It takes around 2.08 eV to lift an electron across the bandgap of Ba3Ge2O4Te3. What is the bandgap of Mo3Tc? It has none, as it is a metal. For Tb4GaSbS9, the bandgap is 2.44 eV. What is the bandgap of terbium dodecaboride? It has none, as it is a metal.